- Ca3(B3O3(OH)6)2(H2O)2 (nifontovite): unit cell (experimental) a = 13.09 Å, b = 9.5 Å, c = 13.57 Å
- NaF (Fm-3m, NaCl type, 298 K): unit cell (experimental) a = 4.63 Å
- PbSeO3 (molybdomenite, monoclinic): unit cell (experimental) c = 4.5 Å
- TiB (FeB type): unit cell (experimental) a = 6.12 Å, b = 3.06 Å, c = 4.56 Å
- ZnO (film, hexagonal, undoped, pulsed laser deposited on glass): unit cell (experimental) a = 3.25 Å, c = 5.21 Å
- NaOH(H2O)4 (β, 118 K): unit cell (experimental) a = 6.24 Å, b = 6.29 Å, c = 13.12 Å
- AuAl2 (Fm-3m, fluorite, 298 K): unit cell (experimental) a = 6 Å
- Fe2O3 (γ (maghemite), 298 K): unit cell (experimental) a = 8.34 Å